Laboratory data

Task: give the experimental result for EuCl2 (powder, PbCl2 type, Pbnm setting, 298 K).
Answer: unit cell a = 8.96 Å

Task: give the experimental result for Sr10(CrO4)6F2 (P63/m, apatite).
Answer: unit cell a = 9.96 Å, c = 7.44 Å